Laboratory data

formula, source, diffusion coefficient [cm²/s]
"LiNbO3 (chemical diffusion of Li2O, in-diffusion, crystal initially of intermediate nonstoichiometry, for Li, 1373 K)", measured, 6.7e-08
"GaAs (film, C concentration mid 10^17 to low 10^18 cm-3, for C, 1073 K)", measured, 2e-16
"Fe (bcc, for Fe, 1073 K)", measured, 5.6e-12
"Fe (for Ni, 1473 K)", measured, 2.2e-11
"Ag0.9229Sn0.0771 (polycrystal, for Ag, 1041 K)", measured, 1.54e-09
"Zn (for Zn, along c, 628 K)", measured, 3e-09
"Au0.0125Cu0.9875 (polycrystal, for Cu, 1133 K)", measured, 1.83e-10
"Al (interdiffusion from Cu-Al eutectic, for Cu, 813 K)", measured, 1.4e-09
"Fe (α, dilute solid solution, for B, 1073 K)", measured, 2.3e-07
"Nd0.8Sr0.2CoO3 (perovskite, for O, 298 K)", measured, 1.4e-11
"Cu0.747Zn0.253 (α, partial (intrinsic) coefficient from interdiffusion with markers, for Zn, 1128 K)", measured, 1.91e-08
"Cr2O3 (lattice diffusion, pO2 = 10^4 Pa, for Cr, 1173 K)", measured, 4.9e-17